Laboratory data

InAs0.145Sb0.855 (film, 1.1e+16 carriers per cm³, n-type, recrystallized 3.3 um film, Hall, 77 K) by measurement -> electron mobility 3.5 m²/(V s)
Pb0.97Ge0.02Cr0.01Te (9.3e+18 carriers per cm³, n-type, Cr-doped, Hall, 4.2 K) by measurement -> electron mobility 1.8 m²/(V s)
InSb (film, n-type epilayer on GaAs, maximum observed, 300 K) by measurement -> electron mobility 1.5 m²/(V s)
SiC (4H, in the basal plane) by measurement -> electron mobility 0.1 m²/(V s)
InAs (polycrystal, n-type, 773 K) by measurement -> electron mobility 0.6 m²/(V s)
InSb (film, 3.5e+16 carriers per cm³, n-type, 3 um heteroepitaxial layer on GaAs(100), defective near interface, Hall, 300 K) by measurement -> electron mobility 4 m²/(V s)
Si (As-doped n-type, electron concentration raised 50-fold, 298 K) by measurement -> electron mobility 0.08 m²/(V s)
Mg2Ge (300 K) by measurement -> electron mobility 0.04 m²/(V s)
GaAs (F-43m, zincblende, pure) by measurement -> electron mobility 0.9 m²/(V s)
Bi2Se3 (R-3m, rhombohedral, approximate value, 300 K) by measurement -> electron mobility 0.018 m²/(V s)
ZnS (F-43m, zincblende, 293 K) by measurement -> electron mobility 0.014 m²/(V s)
InAs (F-43m, zincblende, 77 K) by measurement -> electron mobility 8 m²/(V s)
CdSe (P63mc, wurtzite, highest value, Hall, 300 K) by measurement -> electron mobility 0.065 m²/(V s)
InSb (film, n-type, 3 um MOCVD film on GaAs(100), at 0.1 T, Hall, 240 K) by measurement -> electron mobility 5.1 m²/(V s)
Ge (300 K) by measurement -> electron mobility 0.395 m²/(V s)
Si (pure, lattice-limited, 300 K) by measurement -> electron mobility 0.145 m²/(V s)
InSb (highest purity material, 300 K) by measurement -> electron mobility 7 m²/(V s)
GaAs (medium-purity material) by measurement -> electron mobility 0.85 m²/(V s)
HgTe (F-43m, polycrystal, 5.9e+17 carriers per cm³, zincblende, Hall, 293 K) by measurement -> electron mobility 1.37 m²/(V s)
InSb (n-type, 298 K) by measurement -> electron mobility 7.8 m²/(V s)
Hg0.82Cd0.18Se (film, 1.9e+16 carriers per cm³, n-type, as-grown epitaxial layer on GaSb, Hall, 132 K) by measurement -> electron mobility 6.8 m²/(V s)
HgSe (1.1e+18 carriers per cm³, Hall, 200 K) by measurement -> electron mobility 2.12 m²/(V s)
Ga0.5In0.5Sb (polycrystal, 300 K) by measurement -> electron mobility 0.8 m²/(V s)
Ge (Fd-3m, diamond, pure, 77 K) by measurement -> electron mobility 3.6 m²/(V s)
PbS (298 K) by measurement -> electron mobility 0.065 m²/(V s)
InSb (298 K) by measurement -> electron mobility 7.8 m²/(V s)
InP (293 K) by measurement -> electron mobility 0.6 m²/(V s)
Sn (semiconducting tin, 298 K) by measurement -> electron mobility 0.294 m²/(V s)
GaSb (intrinsic, 300 K) by measurement -> electron mobility 0.5 m²/(V s)
Bi0.95Sb0.05 (5.4e+17 carriers per cm³, 0.002 at% Te doped, single-ellipsoid tensor component mu33, along c, 80 K) by measurement -> electron mobility 22.8 m²/(V s)
Si (Fd-3m, diamond, highest value, Hall, 300 K) by measurement -> electron mobility 0.14 m²/(V s)
Hg0.755Cd0.245Te (5.7e+15 carriers per cm³, n-type, Hall, 77 K) by measurement -> electron mobility 2.6 m²/(V s)